Experimental results

compound	resistivity (lab-measured) [μΩ cm]
Cr2N (hexagonal)	76
Cu (conductivity, rounded to one figure)	1.7
UMn2 (Fd-3m, MgCu2 type, 300 K)	85
HfTe5 (orthorhombic, along a, 298 K)	400
Au0.99Sn0.01 (polycrystal, disordered solid solution)	5.5
Cr (Im-3m, bcc, 298 K)	13
W2C (orthorhombic)	76
La (probably mixed fcc and hcp, 300 K)	65
Au (film, 360 nm thick film on MgO, 300 K)	3
Cu (electrical conductivity, 100 K)	0.34
Pr (273 K)	62
SN (polymeric (SN)x, dc conductivity along chains, lowered by chain imperfections, along b, 300 K)	667
Ag (printed as electrical conductivity, 273 K)	1.5
Hg (solid, 200 K)	18
Cu (drawn wire, 293 K)	1.7
TiN (Fm-3m, NaCl type)	40
PtSi (film, metal on poly-Si reaction, annealed at ≤1000 C)	28
UIn3 (Pm-3m, AuCu3 type, 300 K)	105
Cu (IEC standard value for electrical conductor grade, 293 K)	1.7
Cd (273 K)	6.7
NiTi (P21/m, B19' martensite)	70
Nb0.375V0.375Ta0.25CoSb (polycrystal, 1.5e+22 carriers per cm³, half-Heusler, hot pressed, nominal composition, small amount of impurities, 298 K)	1450
U (α, value at 4 K subtracted, 300 K)	31
Pb (electrical conductivity, high purity, 293 K)	19
Ni0.96Rh0.04	17
Cu (conductivity, standard annealed copper (100% IACS))	1.7
Ca12Al14O32 (C12A7 electride (C12A7:e-), approximate; electron-doped electride, metallic conduction, 298 K)	667
Au (conductivity, 298 K)	2.2
Tl (hexagonal, 293 K)	17
Ti (1478 K)	165
CoSi2 (high-purity bulk)	10
CaCrO3 (perovskite, 300 K)	700